Measured properties

## SiO2 (P42/mnm, stishovite, 298 K)
Experimental results
standard entropy: 6.13 cal/(mol K)

## FeCO3 (R-3c, siderite, 298.15 K)
Experimental results
standard entropy: 23.9 cal/(mol K)

## SiO2 (β, 298 K)
Experimental results
standard entropy: 10.06 cal/(mol K)

## Li2C2
Experimental results
standard entropy: 14 cal/(mol K)

## Am (298.15 K)
Experimental results
standard entropy: 13.023 cal/(mol K)

## Mg (298 K)
Experimental results
standard entropy: 7.81 cal/(mol K)

## Au (298 K)
Experimental results
standard entropy: 11.4 cal/(mol K)

## Ni (298 K)
Experimental results
standard entropy: 7.1 cal/(mol K)

## ZrC (298.15 K)
Experimental results
standard entropy: 7.9 cal/(mol K)

## As2Te3 (crystalline, 298.15 K)
Experimental results
standard entropy: 54.1 cal/(mol K)

## In (298 K)
Experimental results
standard entropy: 13.88 cal/(mol K)

## NaClO4 (298 K)
Experimental results
standard entropy: 34 cal/(mol K)

## Li2SiO3 (298 K)
Experimental results
standard entropy: 20 cal/(mol K)

## Ca2Pb (298 K)
Experimental results
standard entropy: 25.2 cal/(mol K)

## NaAlSi2O6(H2O) (analcite, 298 K)
Experimental results
standard entropy: 56.03 cal/(mol K)

## AuCu (298.15 K)
Experimental results
standard entropy: 19.1 cal/(mol K)

## Cd3As2 (298 K)
Experimental results
standard entropy: 49.5 cal/(mol K)

## Sm2O3 (includes estimated low-temperature extrapolation, 298.15 K)
Experimental results
standard entropy: 36.1 cal/(mol K)

## CaSiO3 (wollastonite (β), 298 K)
Experimental results
standard entropy: 19.6 cal/(mol K)

## SrS
Experimental results
standard entropy: 17 cal/(mol K)

## Al (298 K)
Experimental results
standard entropy: 6.8 cal/(mol K)

## Ho2O3 (298 K)
Experimental results
standard entropy: 37.8 cal/(mol K)

## ZnSb (CdSb type, 298 K)
Experimental results
standard entropy: 19.75 cal/(mol K)

## NaBO2(H2O)2 (298 K)
Experimental results
standard entropy: 37 cal/(mol K)

## Cr5Si3 (298 K)
Experimental results
standard entropy: 43.42 cal/(mol K)

## TiS2 (includes 1.38 cal/mol/K extrapolated below 54 K, 298.16 K)
Experimental results
standard entropy: 18.73 cal/(mol K)

## PuO2 (298 K)
Experimental results
standard entropy: 16.35 cal/(mol K)

## BN (α, 298 K)
Experimental results
standard entropy: 3.67 cal/(mol K)

## FeTe2 (298 K)
Experimental results
standard entropy: 23.95 cal/(mol K)